Values from experiment

Task: give the experimental result for Na3PO4(H2O)12 (hexagonal).
Answer: density 1.62 g/cm³

Task: give the experimental result for FeO(OH) (goethite, specific gravity of mineral).
Answer: density 4.3 g/cm³

Q: What density has been measured for (UO2)2CO3(OH)2(H2O)4 (P21/c, oswaldpeetersite, calculated from X-ray cell)?
A: 4.45 g/cm³.

Q: What density has been measured for CuCo2S4 (carrollite)?
A: 4.83 g/cm³.

Q: What density has been measured for RbMnF3 (298 K)?
A: 4.3 g/cm³.

Task: give the experimental result for CaF2 (220 K).
Answer: density 3.1931 g/cm³

Task: give the experimental result for Ca2Mn3Si2O8(OH)4(H2O)9 (kittatinnyite, measured specific gravity).
Answer: density 2.61 g/cm³

Q: What density has been measured for MgCr2O4 (Fd-3m, spinel)?
A: 4.429 g/cm³.

Q: What density has been measured for NiS (P63/mmc, NiAs type)?
A: 5.5 g/cm³.

Task: give the experimental result for Gd (P63/mmc, hcp).
Answer: density 7.866 g/cm³

Q: What density has been measured for Al2Si4O10(OH)2 (pyrophyllite)?
A: 2.659 g/cm³.

Task: give the experimental result for RbAlSi3O8 (C2/m, Rb-feldspar, from X-ray cell).
Answer: density 2.93 g/cm³

Task: give the experimental result for Ag (approximate, specific gravity relative to water at 39 F).
Answer: density 10.5 g/cm³

Task: give the experimental result for Pb5(AsO3)3Cl (P63/m, finnemanite, calculated from X-ray cell).
Answer: density 7.3 g/cm³

Task: give the experimental result for FeSi2 (tetragonal).
Answer: density 4.99 g/cm³

Task: give the experimental result for Cu2GeSe3 (tetragonal, X-ray density).
Answer: density 5.63 g/cm³

Task: give the experimental result for UN (Fm-3m, NaCl type).
Answer: density 14.31 g/cm³

Q: What density has been measured for La (double hcp (α), 293 K)?
A: 6.18 g/cm³.

Q: What density has been measured for FeS2 (Pa-3, pyrite, natural gem material, given as specific gravity, approximate)?
A: 4.95 g/cm³.

Task: give the experimental result for GeTe (cubic, 298 K).
Answer: density 6.16 g/cm³

Task: give the experimental result for CaSO4(H2O)2 (powder, gypsum, ground natural gypsum filler).
Answer: density 2.36 g/cm³

Q: What density has been measured for K2Cr2O7 (α, triclinic)?
A: 2.69 g/cm³.

Q: What density has been measured for Pb2V2O7 (P21/c, chervetite, measured specific gravity)?
A: 6.31 g/cm³.

Q: What density has been measured for AgI (γ, 298 K)?
A: 5.68 g/cm³.